Experimental results

Task: give the experimental result for Al2Er (Fd-3m, MgCu2 type).
Answer: unit cell a = 7.797 Å

Q: What unit cell has been measured for Cr2S3 (powder, trigonal)?
A: a = 5.942 Å, c = 11.125 Å.

Task: give the experimental result for PbBi4Se1.05Te5.95 (trigonal, quenched from 500 C).
Answer: unit cell a = 4.373 Å, c = 23.84 Å

Q: What unit cell has been measured for YNi2B2C (I4/mmm, 298 K)?
A: c = 10.534 Å.

Q: What unit cell has been measured for Co3K2(P2O7)2(H2O)2?
A: a = 9.229 Å, b = 8.11 Å, c = 9.122 Å.

Task: give the experimental result for (NH4)Cr(SO4)2(H2O)12 (Pa-3, α-alum).
Answer: unit cell a = 12.25 Å

Q: What unit cell has been measured for Cd2(Re4Te4(CN)12)(H2O)6 (orthorhombic)?
A: a = 10.684 Å, b = 15.528 Å, c = 19.118 Å.

Q: What unit cell has been measured for (Fe0.05Ni0.95)21Sn2B6 (Fm-3m, polycrystal, τ phase, cubic, nominal composition, annealed at 810 °C for 50 h, minor Ni3Sn2 present)?
A: a = 10.61 Å.